Values from experiment

Q: What electronic permittivity has been measured for CdGeP2 (I-42d, chalcopyrite, in the basal plane)?
A: 9.81.